{"formula": "Tl (α, hP2)", "source": "measured", "unit cell": "a = 3.46 Å"}
{"formula": "Ti2(PO4)2O(H2O)", "source": "measured", "unit cell": "a = 7.37 Å, b = 7.04 Å, c = 7.66 Å"}
{"formula": "SrTiO3 (perovskite, 298 K)", "source": "measured", "unit cell": "a = 3.9 Å"}
{"formula": "Bi2Sr2CaCu2O8 (Bi-2212, orthorhombic Fmmm cell)", "source": "measured", "unit cell": "a = 5.41 Å, b = 5.42 Å, c = 30.89 Å"}
{"formula": "KCl (Fm-3m, B1)", "source": "measured", "unit cell": "a = 6.29 Å"}
{"formula": "MgHBO3 (szaibelyite)", "source": "measured", "unit cell": "a = 10.42 Å, b = 25.05 Å, c = 3.14 Å"}
{"formula": "GaPO4 (P3121, low-quartz)", "source": "measured", "unit cell": "a = 4.9 Å, c = 11.03 Å"}
{"formula": "ThN", "source": "measured", "unit cell": "a = 5.16 Å"}